Reported measurements

formula	superconducting temperature (experimental) [K]
Sr2YRu0.8Cu0.2O6 (ceramic, orthorhombic double perovskite, resistive onset, broad transition)	83
HoBa2Cu3O7 (ceramic, unirradiated)	93.3